Reported measurements

Mg3Al2Si3O12 (at 589 nm, pyrope, synthetic end member) by measurement -> refractive index 1.7
Si (film, at 10000 nm, polycrystalline, P-implanted 1.6e15 cm-2, annealed, 298 K) by measurement -> refractive index 3.1
SiC (at 440 nm) by measurement -> refractive index 2.7
Pb5(AsO4)3Cl (at 589 nm, mimetite, mean of the principal indices) by measurement -> refractive index 2.1
InN (900-1200 nm) by measurement -> refractive index 2.9
Ni (at 10300 nm, 298 K) by measurement -> refractive index 7.1
BN (hexagonal, about 540-590 nm where possible, along c) by measurement -> refractive index 1.7
Na0.2Ca0.8Al1.8Si2.2O8 (P-1, at 589 nm, bytownite, middle principal value) by measurement -> refractive index 1.6
ZnS (film, at 589 nm, approximate value) by measurement -> refractive index 2.3
SrCO3 (Pnma, at 589 nm, strontianite, least principal value) by measurement -> refractive index 1.5
MnO(OH) (at 589 nm, feitknechtite (β), along c) by measurement -> refractive index 1.9
PbSO4 (at 589 nm, orthorhombic, greatest principal value) by measurement -> refractive index 1.9